- Pr3Ga5SiO14 (P321, langasite, Curie-Weiss fit 50-300 K): Curie-Weiss temperature (measured) -2.3 K
- Ho (hcp): Curie-Weiss temperature (measured) 86 K